| formula | thermal conductivity [W/(m K)], experimental |
|---|---|
| Ge | 59 |
| SiC (ceramic, α, sintered, 673 K) | 62 |
| Al2O3 (approximate) | 27 |
| Ag0.81In0.14Cd0.05 (15 mass% In, 5 mass% Cd, 673 K) | 82 |
| NaCl (Fm-3m, rocksalt, 220 K) | 8.6 |
| MoSi2 (I4/mmm, C11b) | 66 |
| Cu0.7Zn0.3 (brass, Cu 70% Zn 30%, 273.2 K) | 106 |
| BeO (300 K) | 272 |
| KCl (315 K) | 6.5 |
| Cu0.706Zn0.294 (brass, 70 Cu 30 Zn by weight, 293 K) | 112 |
| Te (in the basal plane, 150 K) | 3.3 |
| Al2O3 (sapphire, 600 K) | 19 |
| Al2O3 (100 K) | 520 |
| C (graphite, Acheson (artificial) graphite, 573 K) | 154 |
| MoS2 (monolayer, in the basal plane) | 35 |
| MoS2 (bulk, in the basal plane) | 50 |
| BeO (ceramic, 99.5% purity substrate) | 250 |
| BN (ceramic, hexagonal, typical recommended value, 773 K) | 28 |
| SiO2 (quartz, along c, 343 K) | 9.3 |
| SiO2 (quartz, along c, 373 K) | 8.3 |
| MgAl2O4 (ceramic, 1273 K) | 6 |
| BaSO4 (barite, crystal orientation unknown, 373 K) | 1.5 |
| Mg (273 to 373 K) | 154 |
| Sn (in the basal plane, 400 K) | 69 |
| Zn (pure, 373 K) | 105 |
| Hf (commercially pure, 0.2-3% Zr, 273 K) | 23 |
| Pt (1500 K) | 90 |
| SiO2 (amorphous, fused quartz, 80 K) | 0.52 |
| Bi6Cu2Se3.2Cl0.8O6 (polycrystal, total, perpendicular to sintering pressure, textured SPS sample, 300 K) | 1 |
| Gd (solid at melting point, 1585 K) | 19 |
| U (Cmcm, α, 589 K) | 30 |
| CuInTe2 (I-42d, chalcopyrite, total, as cast, 273 K) | 4 |